composition	heat capacity (experimental) [J/(mol K)]
Fe2SiO4 (300 K)	137
Zn2SiO4 (R-3, willemite, 298 K)	121.3
As2O5 (298.15 K)	116.8
Mg	24.79
PbO (red, 298.15 K)	45.76
MoOF4 (P21/c, 298 K)	127
Se (grey, 298 K)	25.4
K2S (298 K)	74.7
Na2SO4(H2O)10 (solid)	566
MgAl2O4 (spinel, 298 K)	115
Co3O4 (298 K)	123
LaPO4 (298 K)	101.55
SiC (hexagonal)	25.2
WO3	73.1
Te (hexagonal)	25.5
Mn3Si (293 K)	99.94